Laboratory data

compound & method & band gap [eV] \\
\hline
GaSb (F-43m, zincblende, direct, optical, 0 K) & experiment & 0.8 \\